Measured properties

Sr (standard enthalpy of atomization at 25 C, most stable form, 298 K) by measurement -> cohesive energy 163.6 kJ/mol
TlCl by measurement -> cohesive energy 508 kJ/mol
Co (enthalpy of sublimation at 25 C, 298 K) by measurement -> cohesive energy 439 kJ/mol
Re (hcp, atomization enthalpy at 298.15 K, not 0 K, 298.15 K) by measurement -> cohesive energy 783 kJ/mol
C (standard enthalpy of atomisation, 298 K) by measurement -> cohesive energy 717 kJ/mol
Au (sublimation enthalpy at 25 C, 298 K) by measurement -> cohesive energy 344.3 kJ/mol
MgO (0 K) by measurement -> cohesive energy 991 kJ/mol
Ga (heat of atomization at 25 C, 298 K) by measurement -> cohesive energy 276 kJ/mol
U (enthalpy of atomisation at 298 K, 298 K) by measurement -> cohesive energy 533 kJ/mol
Ru (standard atomization enthalpy) by measurement -> cohesive energy 640 kJ/mol
Li (enthalpy of atomization) by measurement -> cohesive energy 162 kJ/mol
BeO (standard enthalpy of atomisation, 298 K) by measurement -> cohesive energy 1183.1 kJ/mol
TiC (Fm-3m, B1) by measurement -> cohesive energy 1370 kJ/mol
Ca (standard enthalpy of atomization at 25 C, most stable form, 298 K) by measurement -> cohesive energy 176.6 kJ/mol
Zr (0 K) by measurement -> cohesive energy 607 kJ/mol
Al (sublimation enthalpy) by measurement -> cohesive energy 333 kJ/mol
Co (standard enthalpy of vaporization to monatomic gas at 298 K, 298 K) by measurement -> cohesive energy 427 kJ/mol
Na (standard enthalpy of atomization) by measurement -> cohesive energy 107.5 kJ/mol
B (enthalpy of atomization) by measurement -> cohesive energy 590 kJ/mol
PbO (atomisation enthalpy at 298 K, 298.15 K) by measurement -> cohesive energy 661.5 kJ/mol
Er (atomisation enthalpy at 298 K, 298 K) by measurement -> cohesive energy 317.1 kJ/mol
Mg (enthalpy of atomisation at 298 K, 298 K) by measurement -> cohesive energy 147.7 kJ/mol
Sm (enthalpy of atomization) by measurement -> cohesive energy 207 kJ/mol
Os (enthalpy of atomisation, 298 K) by measurement -> cohesive energy 790 kJ/mol
Tl (enthalpy of formation of monatomic gas) by measurement -> cohesive energy 180.7 kJ/mol
Cd (atomization enthalpy at 25 C, 298 K) by measurement -> cohesive energy 111.8 kJ/mol
Al (standard enthalpy of atomisation at 298 K, 298 K) by measurement -> cohesive energy 330 kJ/mol
Pr (atomisation enthalpy) by measurement -> cohesive energy 355.6 kJ/mol
Sb (atomisation enthalpy at 298 K, 298 K) by measurement -> cohesive energy 264.4 kJ/mol
Cu (sublimation energy at 25 C, 298 K) by measurement -> cohesive energy 341.1 kJ/mol
Li (standard enthalpy of atomization, not 0 K, 298 K) by measurement -> cohesive energy 161.5 kJ/mol
Fe (heat of sublimation) by measurement -> cohesive energy 416.59 kJ/mol